Measured properties

| formula | unit cell, lab-measured |
|---|---|
| RbVF4 | a = 7.71 Å, b = 7.68 Å, c = 12.64 Å |
| La (P63/mmc, α, 298 K) | a = 3.77 Å |
| O2 (R-3m, β) | a = 3.31 Å, c = 11.26 Å |
| Ge0.5Na0.5Sb0.5Te1.5 (cubic, metastable, quenched) | a = 6.18 Å |
| Yb (P63/mmc, γ (hcp), low-temperature phase, stable below 270 K) | a = 3.88 Å, c = 6.39 Å |
| Zn2Y8(SiO4)6O2 (P63/m) | a = 9.43 Å, c = 6.79 Å |
| GdBa2Cu3O6.54 (tetragonal, annealed in vacuum) | a = 3.88 Å, c = 11.81 Å |
| VSe (P63/mmc, NiAs type) | a = 3.58 Å, c = 5.98 Å |
| BaAl2Si2O8 (paracelsian, pseudo-orthorhombic cell, Pbnm setting) | a = 9.58 Å, b = 9.08 Å, c = 8.58 Å |
| Cs2Th(MoO4)3 (orthorhombic) | a = 26.87 Å, b = 9.77 Å, c = 5.28 Å |
| CsHg(NO2)3 (Pm-3m, perovskite) | a = 5.48 Å |
| Sb2V (I4/mcm, CuAl2 type) | a = 6.55 Å, c = 5.63 Å |
| NbV2O5F (P42/mnm, rutile) | a = 4.66 Å, c = 3.03 Å |
| Fe (Fm-3m, γ, fcc, 1158 K) | a = 3.65 Å |
| ThO2 | a = 5.6 Å |
| Al(OH)3 (γ, hydrargillite) | a = 8.62 Å, b = 5.06 Å, c = 9.7 Å |